Laboratory data

## Tl2Mn2O7 (Fd-3m)
Measured results
saturation magnetisation: 0.4 T

## Ni (Fm-3m, fcc)
Measured results
saturation magnetisation: 0.603 T

## Ni (298 K)
Measured results
saturation magnetisation: 0.613 T